Q: What heat capacity has been measured for CoO (298.15 K)?
A: 55.06 J/(mol K).

Q: What heat capacity has been measured for Ta (bcc, 293 K)?
A: 25.41 J/(mol K).

Q: What heat capacity has been measured for Sr2Nb10O27 (298.15 K)?
A: 746.8 J/(mol K).

Task: give the experimental result for Ca3(AsO4)2 (298.15 K).
Answer: heat capacity 249.8 J/(mol K)

Task: give the experimental result for H2O (ice, 267.8 to 273 K).
Answer: heat capacity 37.4 J/(mol K)

Task: give the experimental result for Fe (α, 298 K).
Answer: heat capacity 25.12 J/(mol K)

Task: give the experimental result for KCoF3 (Pm-3m, cubic perovskite, 298 K).
Answer: heat capacity 120.7 J/(mol K)

Q: What heat capacity has been measured for Pb (fcc, 273 K)?
A: 26.1 J/(mol K).